- TeF4 (P212121, orthorhombic): density (experimental) 4.22 g/cm³
- Ni2Si (Pnma, 300 K): density (experimental) 7.4 g/cm³
- In (tetragonal): density (experimental) 7.286 g/cm³
- Al(OH)3 (gibbsite, printed as relative density): density (experimental) 2.44 g/cm³
- Be13Mg (298 K): density (experimental) 1.79 g/cm³
- Na2Cu(SO4)2(H2O)2 (P21/c, kroehnkite): density (experimental) 2.9 g/cm³
- Na2SO4(H2O)10 (mirabilite, specific gravity of mineral): density (experimental) 1.49 g/cm³
- Hg (solid, 234 K): density (experimental) 14.19 g/cm³
- PbBi2S4 (Pnma, galenobismutite, calculated from unit cell): density (experimental) 7.195 g/cm³
- Na0.74Ag1.26BaSnS4 (tetragonal, calculated from X-ray cell): density (experimental) 4.446 g/cm³
- NaNH4HPO4(H2O)4: density (experimental) 1.55 g/cm³
- SiO2 (high quartz, 848 K): density (experimental) 2.54 g/cm³
- Cu2V2O7 (Fdd2, α): density (experimental) 3.969 g/cm³
- Ge21Te76Se3 (amorphous): density (experimental) 5.65 g/cm³
- AlBr3 (298 K): density (experimental) 3.29 g/cm³
- MgF2 (Kodak Irtran 1): density (experimental) 3.18 g/cm³
- Al2Si2O5(OH)4 (P1, kaolinite, specific gravity): density (experimental) 2.6 g/cm³
- Se (red β, 293 K): density (experimental) 4.4 g/cm³
- NaFePO4 (Pnma, maricite): density (experimental) 3.66 g/cm³
- Ti3Al (P63/mmc, DO19): density (experimental) 4.23 g/cm³
- Lu2SiO5 (scintillator crystal): density (experimental) 7.4 g/cm³
- NbSe2 (4H): density (experimental) 6.46 g/cm³
- ZrSiTe (tetragonal, X-ray density from lattice parameters): density (experimental) 6.309 g/cm³
- Ca5(PO4)3F (fluorapatite): density (experimental) 3.18 g/cm³
- HoB66 (cubic, theoretical density): density (experimental) 2.74 g/cm³
- KTaO3 (Pm-3m, cubic): density (experimental) 7.015 g/cm³
- Zr (P63/mmc, α, hcp, low hafnium): density (experimental) 6.505 g/cm³
- ThCl4 (rhombic): density (experimental) 4.59 g/cm³
- Sn (α (gray tin, diamond cubic)): density (experimental) 5.77 g/cm³
- BaSO4 (powder, barite, pigment, printed as specific gravity): density (experimental) 4.4 g/cm³
- PbSO4 (anglesite, given as specific gravity): density (experimental) 6.3 g/cm³
- As2O3 (monoclinic): density (experimental) 4.15 g/cm³